Laboratory data

Experiment gives Zn(NH4)2(SO4)2(H2O)6 (second principal value, monoclinic crystal) a static permittivity of 6.62.
Experiment gives ZrTiO4 (ceramic, disordered (high-temperature form), at 8.2 GHz, 96% dense, quenched, cation-disordered) a static permittivity of 43.8.
Experiment gives BaTiO3 (largest component) a static permittivity of 4300.
Experiments find that PrAlO3 has a static permittivity of 25.
Experiment gives Ba4.5Nd9Ti18O54 (ceramic, microwave frequency) a static permittivity of 84.
Experiment gives LaAlO3 (microwave substrate) a static permittivity of 23.4.
Experiments find that LiNbO3 (unclamped, along c) has a static permittivity of 29.
Experiments find that Mg4NbSbO9 (ceramic, microwave frequency) has a static permittivity of 10.
Experiments find that Pb0.5Bi0.5Ti0.5Sc0.15Fe0.35O3 (ceramic) has a static permittivity of 684.
Experiments find that CdS (P63mc, wurtzite) has a static permittivity of 9.2.
Experiments find that BaTiO3 (ceramic, poled, perpendicular to poling axis) has a static permittivity of 1115.
Experiment gives Pb3O4 (P42/mbc, minium, at 400 MHz) a static permittivity of 17.8.